Experiment gives MgYbSi2O5N (diopside type pyroxene) a unit cell of a = 9.72 Å, b = 8.63 Å, c = 5.31 Å.
Experiments find that KTiOAsO4 (powder) has a unit cell of a = 13.15 Å, b = 6.58 Å, c = 10.77 Å.
Experiment gives ZrSi (TlI type) a unit cell of a = 3.76 Å, b = 9.91 Å, c = 3.75 Å.
Experiments find that K10P10O30(H2O)4 has a unit cell of a = 15.34 Å, b = 11.85 Å, c = 19.26 Å.
Experiments find that Ni49.9Mn28.5Ga21.6 (Fm-3m, polycrystal, L21 austenite, 298 K) has a unit cell of a = 5.83 Å.
Experiments find that TlClO4 (orthorhombic (H2 type)) has a unit cell of a = 7.5 Å, b = 9.42 Å, c = 5.88 Å.
Experiments find that CoCl2(H2O)6 has a unit cell of a = 8.81 Å, b = 7.06 Å, c = 6.67 Å.
Experiment gives LaAl2 (Fd-3m, Cu2Mg type (C15)) a unit cell of a = 8.12 Å.
Experiment gives KMo2P3O13 (β) a unit cell of a = 9.7 Å, b = 18.85 Å, c = 6.39 Å.
Experiments find that U (α) has a unit cell of a = 2.84 Å, b = 5.87 Å, c = 4.93 Å.
Experiment gives Ho(Fe0.89Mo0.11)12 (I4/mmm, ThMn12 type) a unit cell of a = 8.5 Å, c = 4.77 Å.
Experiments find that Mg2Mn5(SiO4)3(OH)2 (manganesehumite) has a unit cell of a = 4.82 Å, b = 10.58 Å, c = 21.45 Å.